Measured properties

Experiments find that Al2O3 (γ, 2p, C 1s = 284.4 eV reference, for Al) has a core-level binding energy of 73.6 eV.

Experiments find that Ga2O3 (Ga 3d, for Ga) has a core-level binding energy of 20.4 eV.

Experiments find that Cs (4p1/2, for Cs) has a core-level binding energy of 173.4 eV.

Experiments find that RbI (4s1/2, for Rb) has a core-level binding energy of 29.7 eV.

Experiments find that Zn (3p3/2, for Zn) has a core-level binding energy of 89 eV.

Experiments find that Hf (M5, for Hf) has a core-level binding energy of 1662 eV.

Experiments find that Ir (4f7/2, for Ir) has a core-level binding energy of 60.84 eV.

Experiment gives AlF1.9(OH)1.1(H2O) (powder, 1s, main component, charge reference C 1s 285 eV, for O) a core-level binding energy of 533 eV.